Reported measurements

formula	monoclinic angle β (measured) [°]
BaAl2Si2O8 (celsian, 298 K)	115.2
Mg1.64Fe1.36(PO4)2(OH)0.15(H2O)7.85 (baricite)	105
Cu1.85Ag0.60Pb0.70Bi4.40S9 (cupromakovickyite)	100.07
Li4P4O12(H2O)5	127.32
CrCl3(H2O)6 (trans-[CrCl2(H2O)4]Cl·2H2O isomer)	94.16
Al2Si4O10(OH)2 (pyrophyllite 2M)	100
K3Ho(SO4)3 (powder, structure type 2, monoclinic)	110.81
La0.8Tb0.2NbO4 (powder, monoclinic)	94.103
Mg2Pr4Ti3Si4O22	113.1
TiGeTe6 (monoclinic, 113 K)	104.95
Yb2(SO4)3(H2O)8	101.52
Ba2CeIrO6	89.98
Cu4FeGe2S7 (monoclinic)	98.661
Cs6InAs3 (monoclinic)	101.3
La6PdGe2S14 (monoclinic, 173 K)	119.5
Y0.95Tb0.05Ta0.8Nb0.2O4 (powder, M' monoclinic)	96.43